Hg3Se2Cl2 is a wide-gap material with a band gap of approximately 3.2 eV. Another example is mercury(II) oxide (HgO), with a band gap of 2.2 eV.